compound, source, cohesive energy [eV per atom]
Ti2O3, lab-measured, 6.6
"Sn (heat of sublimation at 298 K, 298 K)", lab-measured, 3.1
Ir (heat of sublimation to atoms), lab-measured, 6.9
Pd (enthalpy of atomization), lab-measured, 3.9
"Br (solid, atomization enthalpy at 0 K, 0 K)", lab-measured, 1.2
"K (sublimation enthalpy at 0 K, 0 K)", lab-measured, 0.94
Y (heat of sublimation to atoms), lab-measured, 4.4
"ScN (Fm-3m, rock-salt)", lab-measured, 6.7
CrF2, lab-measured, 4.8
"Nb (Im-3m, bcc, heat of sublimation at 0 K, 0 K)", lab-measured, 7.4
"PbO2 (tetragonal, 0 K)", lab-measured, 3.3
"Pd (sublimation enthalpy to monatomic gas at 298 K, 298 K)", lab-measured, 4.1
"NiS (R3m, millerite)", lab-measured, 4.1
"KAlSi3O8 (adularia, 298 K)", lab-measured, 5.9
Li, lab-measured, 1.7
CaS, lab-measured, 4.8
"I (standard enthalpy of atomization at 298 K, 298 K)", lab-measured, 1.1
Si (0 K), lab-measured, 4.6
PdH, lab-measured, 3.3
Cd (298 K), lab-measured, 1.1
Se (sublimation energy), lab-measured, 2.4
"TaC (Fm-3m, NaCl type)", lab-measured, 8.5
"Ir (Fm-3m, fcc)", lab-measured, 6.9
Mo, lab-measured, 6.8
SbCl3, lab-measured, 2.6
NaCl, lab-measured, 3.3
Si (0 K), lab-measured, 4.5
Ba (heat of sublimation), lab-measured, 1.8
Zn (298 K), lab-measured, 1.4
"Pt (sublimation enthalpy at 300 K, 300 K)", lab-measured, 5.8
"La (heat of sublimation at 298 K, 298 K)", lab-measured, 4.4
B2S3, lab-measured, 4.4